Laboratory data

| compound | monoclinic angle β [°], measured |
|---|---|
| Pb2Zn(OH)4(SO4)(H2O) (cherokeeite) | 115 |
| Na3CaPSiO7 (clinophosinaite, natural, Koashva specimen) | 92 |
| Al2Se3 (α) | 121 |
| Se3.3S4.7 (gamma-sulfur type, monoclinic, approximate composition) | 124 |
| Rb2Sn2S8 (α, monoclinic) | 107 |
| KGa(PO3)4 (monoclinic) | 101 |
| KMo2P3O13 (α) | 126 |
| TlHgAsS3 (christite) | 97 |
| CaSiO3 (monoclinic) | 91 |
| ZnNa3P3O10(H2O)12 | 90 |
| Ce12Pd95.09B24 | 102 |
| SrIrO3 (monoclinic) | 94 |
| P (Hittorf's (purple), monoclinic) | 106 |
| K4B10H4O19 (298 K) | 95 |
| Ni50.6Mn28.8Ga20.6 (polycrystal, 7M martensite, monoclinic, at low temperature) | 93 |
| Tm2(OH)4SO4 (powder) | 100 |